Experimental results

| composition | Curie temperature [K], measured |
|---|---|
| HoAl2 | 25 |
| Y3Fe5O12 (Ia-3d, garnet, ferrimagnetic Neel temperature) | 560 |
| FePt (tetragonal, ordered state) | 750 |
| Fe0.741Pt0.259 (annealed) | 353 |
| Tb0.4Dy0.5Er0.1Co2 (Fd-3m, MgCu2 type, first-order transition) | 168 |
| La0.7Sr0.25Na0.05Mn0.8Cu0.2O3 (rhombohedral) | 167 |
| Ho0.9Th0.1 (P63/mmc, hcp, from helix to structure with large basal ferromagnetic component) | 30 |
| Fe7S8 (monoclinic pyrrhotite) | 573 |
| Sr2CrWO6 (double perovskite) | 450 |
| LiTbF4 | 2.885 |
| PrKMnMoO6 (P222, orthorhombic double perovskite, spin-canted state below transition) | 80 |
| NdS1.45 (1e+20 carriers per cm³) | 17.7 |